Values from experiment

Q: What vacancy migration energy has been measured for LiBr (for Li)?
A: 40 kJ/mol.

Q: What vacancy migration energy has been measured for NaCl (from extrinsic region slope, for Na)?
A: 77 kJ/mol.